Some typical values of the band-gap energy are 0 eV for LaPt₂Ge₂ and 0.1 eV for PtSb₂.